compound & method & saturation magnetisation [T] \\
\hline
NiFe2O4 (Fd-3m, spinel) & experiment & 0.3 \\